formula, source, Néel temperature [K]
"LuVO3 (distorted perovskite, V sublattice, onset of weak ferromagnetism)", measured, 105
Fe2Te3O9 (Pnma), measured, 34
"CePt3Si (P4mm, tetragonal, approximate)", measured, 2.2
"KFeCl3 (double-chain structure, approximate)", measured, 16
BiFeO3, measured, 650
"YBa2Cu2.92Fe0.08O6.2 (k=[1/2,1/2,1/2])", measured, 443
"Ho0.4Y0.6Rh2Si2 (upper transition TN1, c-axis moment component)", measured, 13.6
FeCO3 (siderite), measured, 40
DyIrSi3, measured, 7.5
"CuCl2 (C2/m, monoclinic)", measured, 23.91
CoCl2(H2O)2, measured, 17.3
ZnCr1.96Fe0.04O4 (approximate), measured, 12.5
PuS2, measured, 15
TbCuSi (cosinusoidally modulated transverse spin structure), measured, 16
Fe5(OH)6(SO4)2 (approximate), measured, 8.5
NiO, measured, 533
K2Fe(Cl0.7Br0.3)5(H2O) (zero applied field), measured, 15.2
CrN, measured, 280
"UP0.75S0.25 (N1, upper transition)", measured, 65
"Ce3PtIn11 (P4/mmm, lower of two successive antiferromagnetic transitions)", measured, 2
"LaCu3Fe4O12 (Im-3, A-site-ordered quadruple perovskite, coincides with Cu-Fe charge-transfer transition)", measured, 360
"CeCu2Ge2 (polycrystal, zero pressure)", measured, 4.1
Sr8Fe3N8 (monoclinic Sr8[FeN3]2[FeN2]), measured, 56
ErAlO3 (approximate), measured, 0.6
MnSeO4, measured, 20
"Ce (P63/mmc, β (dhcp), ordering on cubic sites)", measured, 12.45
Ho (onset of spiral order), measured, 132
SmNi2B2C, measured, 10
"TbCo2Si2 (I4/mmm, powder, ThCr2Si2 type)", measured, 45
UOTe (tetragonal), measured, 160
Er (c-axis modulated structure to paramagnetic), measured, 85
NdPt4Ge12 (upper of two magnetic transitions), measured, 0.67